## PtP2O7
Lab-measured results
density: 4.85 g/cm³